GaAs (low-field, n-type, doping 1e17 cm-3) by measurement -> electron mobility 4700 cm²/(V s)
CdS (undoped, 300 K) by measurement -> electron mobility 350 cm²/(V s)
AgBr (drift, 298 K) by measurement -> electron mobility 60 cm²/(V s)
Ga0.7Al0.3As (film, MBE, Si-doped 1e18 cm-3, approximate value, Hall, 298 K) by measurement -> electron mobility 250 cm²/(V s)
In2O3 (film, Ti-doped, RF sputtered) by measurement -> electron mobility 105 cm²/(V s)
Ge0.07GaN (P63mc, film, 5.5e+19 carriers per cm³, wurtzite, n-type, sputtered at 150 W, N-deficient, Hall) by measurement -> electron mobility 4 cm²/(V s)
SnO2 (film, 4e+19 carriers per cm³, undoped, spray-deposited, Hall) by measurement -> electron mobility 53 cm²/(V s)
InP (film, 5.5e+19 carriers per cm³, Se-doped n-type LPE layer, Hall, 77 K) by measurement -> electron mobility 669 cm²/(V s)
Ga2O3 (film, 7.4e+15 carriers per cm³, β, unintentionally doped, MOCVD homoepitaxial layer on (010), Hall, 298 K) by measurement -> electron mobility 176 cm²/(V s)
GaP (F-43m, 1e+17 carriers per cm³, zincblende, approximate, doping about 1e17 cm-3, 300 K) by measurement -> electron mobility 160 cm²/(V s)
Al0.80Ga0.20N (film, 1e+18 carriers per cm³, n-type, Si-doped) by measurement -> electron mobility 40 cm²/(V s)
BaSnO3 (3.4e+20 carriers per cm³, La-doped, flux-grown, Hall, 298 K) by measurement -> electron mobility 78 cm²/(V s)
SnO2 (film, 3.6e+19 carriers per cm³, sputtered at 300 C substrate, Hall) by measurement -> electron mobility 17 cm²/(V s)
GaN (film, 5e+16 carriers per cm³, n-type, unintentionally doped, approximate value, Hall, 300 K) by measurement -> electron mobility 650 cm²/(V s)
SiC (P63mc, 4H, drift, 300 K) by measurement -> electron mobility 1140 cm²/(V s)
InP (n-type, Si-implanted layer, 5.0e16 cm-3 Si, annealed, Fe-doped substrate, lowest-Fe ingot, Hall, 300 K) by measurement -> electron mobility 3070 cm²/(V s)